## K3Sb (P63/mmc, Na3As type)
Experimental results
unit cell: a = 6.037 Å

## TlPb4Sb7As2S18 (boscardinite)
Experimental results
unit cell: c = 22.557 Å

## Be20Mo (Fd-3m)
Experimental results
unit cell: a = 11.64 Å

## Na5Al3F14 (P4/mnc, chiolite)
Experimental results
unit cell: a = 7.019 Å, c = 10.41 Å

## PrOs4P12 (Im-3, filled skutterudite)
Experimental results
unit cell: a = 8.071 Å

## MnCr2O4 (Fd-3m, H1_1 (spinel type))
Experimental results
unit cell: a = 8.45 Å

## CuHoPbSe3 (orthorhombic)
Experimental results
unit cell: c = 13.41 Å

## PbNaP3O9
Experimental results
unit cell: a = 10.873 Å, b = 12.11 Å, c = 5.664 Å